Measured properties

[measured] SnO2 (P42/mnm, rutile, X-ray density, 298 K): density = 6.99 g/cm³
[measured] Rb4PdAu2Cl12 (cubic): density = 3.88 g/cm³
[measured] PbCu(SO4)(OH)2 (P21/m, linarite, measured specific gravity): density = 5.35 g/cm³
[measured] ZrSiO4 (zircon, metamict, metamict (radiation-damaged), 298 K): density = 4.598 g/cm³